Experimental results

Measurements on LiF (high-angle boundary, temperature approximate, 873 K) yield a grain-boundary energy of 0.398 J/m².